Task: give the experimental result for K (for K-K).
Answer: bond length 4.616 Å

Task: give the experimental result for O3 (solid, intramolecular distance in solid ozone, for O-O).
Answer: bond length 1.272 Å

Task: give the experimental result for Ga4GeO8 (C2/m, α, shortest in GaO4 tetrahedron, for Ga-O).
Answer: bond length 1.81 Å

Task: give the experimental result for Sr(NH2BH3)2 (C2, monoclinic, for Sr-N).
Answer: bond length 2.68 Å

Q: What bond length has been measured for MnTiO3 (R3c, LiNbO3 type (MnTiO3 II), shorter of two sets of three, for Ti-O)?
A: 1.865 Å.

Q: What bond length has been measured for YBa2Cu3O6.91 (Pmmm, orthorhombic, Ba-O(5), O site mostly vacant, for Ba-O)?
A: 2.899 Å.

Task: give the experimental result for TbO2 (Fm-3m, fluorite, for Tb-O).
Answer: bond length 2.26 Å

Task: give the experimental result for N2H5ClO4 (C2/c, for N-N).
Answer: bond length 1.461 Å

Task: give the experimental result for NdAl3(BO3)4 (R32, Al-O(1), for Al-O).
Answer: bond length 1.932 Å

Task: give the experimental result for Re (hexagonal, to closest atom out of basal plane, for Re-Re).
Answer: bond length 2.74 Å

Q: What bond length has been measured for RuB2 (for B-B)?
A: 1.864 Å.

Q: What bond length has been measured for KH (for K-H)?
A: 2.856 Å.

Task: give the experimental result for NbSe3 (P21/m, monoclinic, normal form, shortest intrachain anion pair, for Se-Se).
Answer: bond length 2.374 Å

Task: give the experimental result for NiBr2(H2O)6 (for Ni-Br).
Answer: bond length 2.6 Å

Q: What bond length has been measured for (NH3)2BH2Cl (orthorhombic, shorter of two B-N distances, for B-N)?
A: 1.57 Å.

Task: give the experimental result for Nb3SI7 (Pnma, within Nb3 cluster, longer edge, for Nb-Nb).
Answer: bond length 3.05 Å

Q: What bond length has been measured for K2(Pt(CN)4)Br0.30(H2O)3 (P4mm, intrachain, for Pt-Pt)?
A: 2.89 Å.

Task: give the experimental result for Cl2 (solid, intramolecular, for Cl-Cl).
Answer: bond length 1.98 Å

Q: What bond length has been measured for Rb2Cu(SO4)2(H2O)6 (Tutton salt, Cu-O(7), intermediate bond, for Cu-O, 77 K)?
A: 2 Å.

Task: give the experimental result for RuO2 (P42/mnm, rutile, longer of two Ru-O distances, for Ru-O).
Answer: bond length 1.999 Å

Task: give the experimental result for Mg2Ge (Fm-3m, fluorite type, for Mg-Ge).
Answer: bond length 2.76 Å

Q: What bond length has been measured for PtSb (P63/mmc, NiAs type, for Pt-Sb)?
A: 2.75 Å.

Q: What bond length has been measured for Al2SiO5 (kyanite, mean of six, octahedral Al(1) site, for Al-O)?
A: 1.907 Å.

Task: give the experimental result for MnCl2(H2O)4 (shortest Mn-O(water) distance, for Mn-O).
Answer: bond length 2.185 Å

Task: give the experimental result for Mg2SiO4 (Pnma, forsterite, Mg(2)-O(3) bond, longer pair, for Mg-O, 298 K).
Answer: bond length 2.21 Å

Q: What bond length has been measured for Mg2SiO4 (Pnma, forsterite, mean over SiO4 tetrahedron, for Si-O, 1323 K)?
A: 1.635 Å.

Task: give the experimental result for MgSe (for Mg-Se).
Answer: bond length 2.732 Å

Task: give the experimental result for YbF2 (CaF2 type, for Yb-F).
Answer: bond length 2.424 Å

Q: What bond length has been measured for MnF2 (for Mn-F)?
A: 2.11 Å.

Task: give the experimental result for SNSb2F11 (P21/c, not corrected for libration, for S-N, 121.5 K).
Answer: bond length 1.404 Å

Q: What bond length has been measured for Cs11O3 (P21/c, mean, Cs coordinated by one O, for Cs-O)?
A: 2.75 Å.

Q: What bond length has been measured for Si (amorphous, first peak of radial distribution function, for Si-Si)?
A: 2.35 Å.